Experimental results

Experiment gives TiSi2 (orthorhombic, X-ray density) a density of 4.1 g/cm³. Experiments find that V (initial density of shock-test sample) has a density of 6.1 g/cm³. Experiments find that Cr3C2 (orthorhombic, theoretical (fully dense)) has a density of 6.7 g/cm³. Experiments find that P (δ, face-centred orthorhombic) has a density of 2.7 g/cm³. Experiments find that Co2P (orthorhombic) has a density of 7.5 g/cm³. Experiment gives Fe2O3 (hematite, approximate specific gravity) a density of 5.1 g/cm³. Experiment gives NiCO3 (rhombohedral, 299 K) a density of 4.4 g/cm³. Experiments find that Ti3Al has a density of 4.2 g/cm³. Experiment gives K2WO4(H2O)2 (298 K) a density of 3.1 g/cm³. Experiment gives K2SO4 (given as specific gravity) a density of 2.7 g/cm³. Experiment gives Cd0.9Zn0.1Te a density of 5.8 g/cm³. Experiments find that NaAlSi2O6 (polycrystal, jadeite, natural untreated jade, from specific gravity) has a density of 3.3 g/cm³. Experiment gives Sr2RuH6 (Fm-3m, fluorite-type metal lattice) a density of 4.2 g/cm³. Experiment gives Na0.38K0.12Ca1.8Mg5.2Al0.23Si7.8O22(OH)2 (C2/m, tremolite) a density of 3 g/cm³. Experiments find that Yb (fcc) has a density of 7 g/cm³. Experiments find that WO3 (crystalline, approximate) has a density of 7.2 g/cm³. Experiments find that Mn2Fe(CN)6(H2O)8 (monoclinic, directly measured density) has a density of 1.8 g/cm³. Experiments find that Ca (given as specific gravity, 293 K) has a density of 1.6 g/cm³. Experiment gives Na4SnS4 (tetragonal, calculated from the measured cell) a density of 2.6 g/cm³. Experiments find that Kr (solid) has a density of 2.8 g/cm³. Experiment gives Al2Si4O10(OH)2 (pyrophyllite) a density of 2.8 g/cm³. Experiment gives U2Ti a density of 15 g/cm³. Experiment gives MnBr2 (hexagonal) a density of 4.4 g/cm³. Experiments find that Cu1.79S (digenite, pseudo-cubic, Cu-rich side, 298 K) has a density of 5.6 g/cm³.